Measured properties

formula & method & Curie temperature [K] \\
\hline
ZrZn1.9 & experiment & 27.5 \\
HfFe2 & experiment & 600 \\
MnP (distorted NiAs type, transforms to screw spiral phase below 46.2 K) & experiment & 292.6 \\
Co3Sn2S2 (rhombohedral) & experiment & 172 \\